Experimental results

composition & method & elastic constant C13 [GPa] \\
\hline
BeO (P63mc, bromellite) & experiment & 88 \\
Ba2NaNb5O15 & experiment & 50 \\
KAl3Si3O10(OH)2 (muscovite, 298 K) & experiment & 23.8 \\
Hf (P63/mmc, hcp, 298 K) & experiment & 66.1 \\
CdS & experiment & 47.9 \\
Tb (P63/mmc, α, close-packed hexagonal, 300 K) & experiment & 21.79 \\
Zn (hexagonal, adiabatic, 500 K) & experiment & 50.8 \\
Pb(Mg0.2333Nb0.4667Ti0.3)O3 & experiment & 75.1 \\